Measured properties

Researchers measured Ga0.5In0.5P (film, no ordering, grown at 700 C) and found that its band gap is 1.89 eV.
Researchers measured CsCdDySe3 ((010) face, orthorhombic) and found that its band gap is 2.57 eV.
Researchers measured SiC (6H, 600 K) and found that its band gap is 2.74 eV.
Researchers measured Hg0.8Cd0.2Te (77 K) and found that its band gap is 0.1 eV.
When CdGeAs2 (I-42d, chalcopyrite, direct, 300 K) is measured, the band gap is 0.53 eV.
When TiO2 (Pbca, brookite) is measured, the band gap is 3.26 eV.
When Os2Si3 (orthorhombic Ru2Si3 type, direct, 300 K) is measured, the band gap is 2.3 eV.
Researchers measured Al0.3Ga0.7As (film, p-type) and found that its band gap is 1.82 eV.
Researchers measured Hg0.8Cd0.2Te (optical absorption, 298 K) and found that its band gap is 0.16 eV.
Researchers measured CdSe (P63mc, wurtzite, 0 K) and found that its band gap is 1.84 eV.
When Fe2O3 (n-type) is measured, the band gap is 2.0 eV.
Researchers measured Si (298 K) and found that its band gap is 1.1 eV.